composition	thermal conductivity (measured) [W/(m K)]
YScO3 (Ia-3, cubic sesquioxide, undoped)	4.1
V (800 K)	35.7
SiO2 (quartz, along c, 773 K)	3.56
C (Fd-3m, diamond, isotopically pure carbon-12, 293 K)	3500